According to lab measurements, HgCr2Se4 (anion C site, field negative, 77Se probe, for Se, 77 K) has a hyperfine field of 5.2 T.
According to lab measurements, Fe0.55Mn0.365Al0.075C0.01 (polycrystal, fcc austenite, mean of hyperfine field distribution, for Fe, 298 K) has a hyperfine field of 2.81 T.
According to lab measurements, Mn0.5Mg0.5Fe2O4 (polycrystal, single unresolved sextet; approximate composition, for Fe, 77 K) has a hyperfine field of 51 T.
In the laboratory, Fe0.886Co0.114 (powder, average field, ball-milled nanocrystalline, 12 wt% Co, for Fe, 300 K) shows a hyperfine field of 35 T.
According to lab measurements, Fe2O3 (α, component of multiphase laser-deposited sample, for Fe, 298 K) has a hyperfine field of 51.8 T.
According to lab measurements, Fe2VAl (only the magnetic minority (about 4%) of Fe, attributed to disorder; slowly cooled sample, for Fe, 8 K) has a hyperfine field of 6.1 T.
In the laboratory, Fe2.12Mg0.81O4 (powder, maghemite, octahedral B site, for Fe, 20 K) shows a hyperfine field of 52.6 T.
According to lab measurements, EuFe2(As0.81P0.19)2 (mean field at Fe site, above Eu ordering, partial magnetic volume fraction, for Fe, 40 K) has a hyperfine field of 0.5 T.